- VOF3 (293 K): density (measured) 2.459 g/cm³
- Fe3O4 (magnetite): density (measured) 5.15 g/cm³
- Na2B4O7(H2O)10 (borax, printed as specific gravity): density (measured) 1.7 g/cm³
- Cu5TlSbS2 (rohaite): density (measured) 7.752 g/cm³
- Zn3(SeO3)3(H2O) (calculated from triclinic cell): density (measured) 4.216 g/cm³
- SnO2 (tetragonal, hexagonal or orthorhombic): density (measured) 6.95 g/cm³
- BeF2 (amorphous): density (measured) 1.982 g/cm³
- Pb13CuSb7S24 (Pmn21, calculated from X-ray cell): density (measured) 6.391 g/cm³